Reported measurements

[measured] Mo (bcc): Debye temperature = 470 K
[measured] Ge (calorimetric, 150 K): Debye temperature = 377 K
[measured] NO (solid, from low-temperature heat capacity, calorimetric): Debye temperature = 119 K
[measured] Ag (from data between one third of the Debye temperature and the Debye temperature, resistivity): Debye temperature = 200 K